Reported measurements

In the laboratory, Ho shows a melting point of 1730 K.
In the laboratory, V shows a melting point of 2170 K.
In the laboratory, PCl5 shows a melting point of 433 K.
According to lab measurements, UO2 (Fm-3m, fluorite) has a melting point of 3150 K.
According to lab measurements, Dy2O3 has a melting point of 2611 K.
According to lab measurements, H2 (solid, normal hydrogen, at triple point) has a melting point of 13.957 K.
According to lab measurements, La2Te3 has a melting point of 1760 K.
In the laboratory, GeO2 (P42/mnm, tetragonal) shows a melting point of 1359 K.
In the laboratory, HgCl2 shows a melting point of 549.15 K.
In the laboratory, Gd2(MoO4)3 (orthorhombic) shows a melting point of 1438 K.
In the laboratory, TiC0.79 (Fm-3m, B1 (NaCl)) shows a melting point of 3340 K.
According to lab measurements, Zn (0.08% Pb) has a melting point of 692 K.